By experiment, one obtains for Co (hexagonal, absolute saturation, 0 K) a saturation moment per atom of 1.715 μB.
By experiment, one obtains for MgFe2O4 (spinel, 0 K) a saturation moment per atom of 0.157 μB.
Measurements on Ni0.7Fe2.3O4 (from saturation magnetisation at 10 K, 10 K) yield a saturation moment per atom of 0.4026 μB.
Measurements on Fe (lowest temperature) yield a saturation moment per atom of 2.2 μB.
Measurements on CrO2 (extrapolated to 0 K, 0 K) yield a saturation moment per atom of 0.677 μB.
Measurements on Y3Co0.5Ni12.5B2 (in 5 T, 5 K) yield a saturation moment per atom of 0.06 μB.
Measurements on CoFe2O4 (Fd-3m, spinel, 0 K) yield a saturation moment per atom of 0.457 μB.
Measurements on La0.7Ca0.3MnO3 yield a saturation moment per atom of 0.6 μB.